{"formula": "Ca2Co(AsO4)2(H2O)2 (at 589 nm, β-roselite, least principal value)", "source": "lab-measured", "refractive index": 1.7}
{"formula": "Ge20S80 (amorphous, film, at 632.8 nm, after halogen lamp exposure)", "source": "lab-measured", "refractive index": 2.1}
{"formula": "Al2Si2O5(OH)4 (at 589 nm, kaolinite, greatest principal value)", "source": "lab-measured", "refractive index": 1.6}
{"formula": "Zn4Si2O7(OH)2(H2O) (at 589 nm, hemimorphite, mean index)", "source": "lab-measured", "refractive index": 1.6}
{"formula": "GaAs (at 2479.7 nm)", "source": "lab-measured", "refractive index": 3.3}
{"formula": "Ni6Co2(CO3)(OH)16(H2O)4 (at 589 nm, comblainite, in the basal plane)", "source": "lab-measured", "refractive index": 1.7}
{"formula": "NH4ClO4 (at 589 nm, solid, middle principal value)", "source": "lab-measured", "refractive index": 1.5}
{"formula": "Hg2OCl2 (at 589 nm, middle principal value)", "source": "lab-measured", "refractive index": 2.2}
{"formula": "LiSc(SO4)2(H2O)2 (at 589 nm, greatest principal value)", "source": "lab-measured", "refractive index": 1.5}
{"formula": "Mg3Si2O5(OH)4 (at 589 nm, chrysotile, greatest principal value)", "source": "lab-measured", "refractive index": 1.6}
{"formula": "Na5Ti2(Si2O7)(PO4)O2 (P1, at 589 nm, lomonosovite, least principal value)", "source": "lab-measured", "refractive index": 1.7}
{"formula": "PbU7O22(H2O)12 (at 589 nm, vandendriesscheite, middle principal value)", "source": "lab-measured", "refractive index": 1.9}
{"formula": "La2(SO4)3(H2O)9 (at 589 nm, greatest principal value)", "source": "lab-measured", "refractive index": 1.6}
{"formula": "LiF (at 10000 nm, cubic, 298 K)", "source": "lab-measured", "refractive index": 1.1}
{"formula": "ZnO (at 488 nm, in the basal plane)", "source": "lab-measured", "refractive index": 2.1}
{"formula": "Au (film, at 1100 nm)", "source": "lab-measured", "refractive index": 0.18}